Reported measurements

Measurements on AgBr (673 K) yield a unit cell of a = 5.94 Å.